Experimental results

- Pt ((110) face, for NO): heat of adsorption (measured) 28 kcal/mol
- Cr (film, initial heat at zero coverage, evaporated film, for H2): heat of adsorption (measured) 45 kcal/mol
- W (polycrystal, desorption activation energy, clean surface, nonactivated adsorption, for Au): heat of adsorption (measured) 105 kcal/mol
- Cu (catalyst, differential heat constant with coverage, for NH3, 273 to 293 K): heat of adsorption (measured) 8 kcal/mol
- W ((110) face, metal-N bond energy, per N atom relative to free N atoms, for N): heat of adsorption (measured) 153 kcal/mol
- Ag (per O atom relative to free atom, averaged, densest face, for O): heat of adsorption (measured) 80 kcal/mol
- W (per O atom relative to free atom, averaged, densest face, for O): heat of adsorption (measured) 130 kcal/mol
- W (desorption energy, most strongly bound beta3 state, for CO): heat of adsorption (measured) 76 kcal/mol
- Pd (zero-coverage limit, film or filament, for CO, 298 K): heat of adsorption (measured) 40 kcal/mol
- Ti (for CO): heat of adsorption (measured) 153 kcal/mol
- Pd ((210) face, initial, extrapolated to zero coverage, for CO): heat of adsorption (measured) 36 kcal/mol
- Rh ((111) face, desorption energy, for CO): heat of adsorption (measured) 31 kcal/mol
- MnCl2 (zero surface coverage, for n-octane, 343 to 368 K): heat of adsorption (measured) 11 kcal/mol
- Ni ((111) face, fcc, for NO): heat of adsorption (measured) 25 kcal/mol
- W (for Xe): heat of adsorption (measured) 10 kcal/mol
- W ((211) face, initial heat, for H2): heat of adsorption (measured) 40 kcal/mol